In the laboratory, Ca10B6C2N10 (cubic) shows a unit cell of a = 7.398 Å.